Q: What hole mass has been measured for CdS (along c)?
A: 2.5 m_e.

Q: What hole mass has been measured for Hg0.9Cd0.1Te (7.2e+18 carriers per cm³, p-type, heavy holes)?
A: 0.46 m_e.

Q: What hole mass has been measured for InAs (average weighted mass)?
A: 0.4 m_e.

Task: give the experimental result for LaCuOSe (film, 1.7e+21 carriers per cm³, Mg-doped, degenerate, Drude analysis with Hall data).
Answer: hole mass 1.6 m_e

Q: What hole mass has been measured for CdTe (heavy holes)?
A: 0.662 m_e.

Q: What hole mass has been measured for PbSe (band curvature mass, multivalley, longitudinal, 298 K)?
A: 0.095 m_e.

Q: What hole mass has been measured for CdTe (zincblende, light holes, 300 K)?
A: 0.13 m_e.

Task: give the experimental result for Ga0.47In0.53As (heavy hole, along [110]).
Answer: hole mass 0.56 m_e